Reported measurements

## Ti2Cd (I4/mmm, MoSi2 type)
Measured results
unit cell: a = 2.87 Å, c = 13.42 Å

## In2O3 (film, cubic, undoped)
Measured results
unit cell: a = 10.13 Å

## CuSnCrS4 (cubic)
Measured results
unit cell: a = 10.16 Å

## Sr(Fe0.5Mo0.5)O3 ((NH4)3FeF6 type)
Measured results
unit cell: a = 7.89 Å

## V2C (hexagonal)
Measured results
unit cell: c = 4.58 Å

## Sr3Ca11Cu24O41 (chain-ladder composite, orthorhombic, CuO2 chain subsystem of composite crystal)
Measured results
unit cell: c = 2.76 Å

## Ti0.884Mn0.116 (Im-3m, bcc (βTi))
Measured results
unit cell: a = 3.21 Å

## Zn2SnO4 (Fd-3m, spinel)
Measured results
unit cell: a = 8.67 Å

## GdCuGe (P6/mmm, AlB2 type)
Measured results
unit cell: a = 4.23 Å, c = 3.8 Å

## NaNbO3 (orthorhombic Pbma)
Measured results
unit cell: a = 5.57 Å, b = 15.52 Å, c = 5.51 Å

## KRuO4 (I41/a, scheelite)
Measured results
unit cell: a = 5.61 Å, c = 12.99 Å

## Li4P2O7
Measured results
unit cell: a = 5.19 Å, b = 13.9 Å, c = 7.9 Å

## NpRh3 (Pm-3m, polycrystal, AuCu3 type, 298 K)
Measured results
unit cell: a = 4.01 Å

## Cs2MnF5(H2O) (298 K)
Measured results
unit cell: a = 9.73 Å

## Ca(UO2)2(Si5O12)(OH)2(H2O)6 (haiweeite, orthorhombic)
Measured results
unit cell: a = 18.3 Å, b = 14.23 Å, c = 17.92 Å

## SmCo4B (P6/mmm, CeCo4B type, 298 K)
Measured results
unit cell: a = 5.08 Å

## Bi16.3Co8.9O40 (I23, powder, gamma-Bi2O3 type (bcc), oxygen content nominal, 40-delta with delta undetermined)
Measured results
unit cell: a = 10.2 Å

## Mn3O4 (tetragonal spinel, pseudocubic spinel cell, 298 K)
Measured results
unit cell: c = 9.45 Å

## Ni3Sn2 (P63/mmc, NiAs type (B8), partially filled, saturated with Ni)
Measured results
unit cell: a = 4.14 Å, c = 5.21 Å

## YbHo2S4 (Yb3S4 type)
Measured results
unit cell: a = 12.9 Å, b = 13.04 Å, c = 3.86 Å

## Li3Sb (P63/mmc, Na3As type, high-temperature phase)
Measured results
unit cell: a = 4.71 Å

## KCaF3 (powder, monoclinic perovskite type)
Measured results
unit cell: a = 8.82 Å

## Pb2Cu(AsO4)(CrO4)(OH) (fornacite, P21/c setting)
Measured results
unit cell: a = 8.02 Å, b = 5.91 Å, c = 17.56 Å

## SiO2 (P3221, α-quartz)
Measured results
unit cell: a = 4.91 Å, c = 5.41 Å